Reported measurements

When GaAs ((110) face, fracture surface energy) is measured, the surface energy is 0.76 J/m².

When BaF2 (experimental) is measured, the surface energy is 0.28 J/m².